Laboratory data

formula, source, density [g/cm³]
"BiF3 (cubic, 298 K)", measured, 8.3
CeFCO3 (bastnaesite), measured, 5
"Ba23Ga8Sb2Se38 (orthorhombic, calculated from X-ray cell)", measured, 5.169
Si (77.2 K), measured, 2.332
Al (commercial-purity aluminium), measured, 2.7
(NH4)6(AuCl4)3Ag2Cl5 (Immm), measured, 3.18
"CaMgSi2O6 (diopside, given as specific gravity)", measured, 3.29
UN (face-centred cubic), measured, 14.32